Laboratory data

Measurements on MgAl2SiO5(OH)2 (powder, chloritoid, K0' = 4) yield a bulk modulus of 125.6 GPa.